Experiments find that Ru2Si3 (congruent) has a melting point of 1710 °C.

Experiment gives FeCr2O4 (Fd-3m, spinel) a melting point of 2180 °C.